Laboratory data

Experiments find that S (β monoclinic) has a heat of fusion of 1.718 kJ/mol.